Measured properties

## Ni3N (298 K)
Experimental results
formation enthalpy: 0 eV/atom